Experimental results

In the laboratory, CrBr2 shows a cohesive energy of 3.2 eV per atom.

In the laboratory, Cd (P63/mmc, hcp, 298 K) shows a cohesive energy of 1.1 eV per atom.

In the laboratory, Ni shows a cohesive energy of 4.4 eV per atom.

According to lab measurements, Ag (heat of sublimation) has a cohesive energy of 3 eV per atom.

In the laboratory, Am shows a cohesive energy of 2.7 eV per atom.

According to lab measurements, CsI (bcc) has a cohesive energy of 2.7 eV per atom.

In the laboratory, NaCl shows a cohesive energy of 3.4 eV per atom.

According to lab measurements, Pr (heat of sublimation at 298 K, 298 K) has a cohesive energy of 3.7 eV per atom.

According to lab measurements, Rb (0 K) has a cohesive energy of 0.85 eV per atom.

In the laboratory, Al2O3 (atomization enthalpy at 298 K, from measured heats, 298 K) shows a cohesive energy of 6.3 eV per atom.

In the laboratory, As2O5 (0 K) shows a cohesive energy of 4 eV per atom.

According to lab measurements, Ar (solid, 0 K) has a cohesive energy of 0.08 eV per atom.